compound & method & defect level above the valence band [eV] \\
\hline
CdTe (acceptor, substitutional on Cd site, for Ag) & experiment & 0.107 \\
CdTe (single acceptor (0/-), for Cr) & experiment & 1.3 \\
Ge (acceptor, upper of two levels, for vacancy-oxygen pair) & experiment & 0.49 \\
GaAs (deep acceptor, one of two Fe levels, for Fe) & experiment & 0.52 \\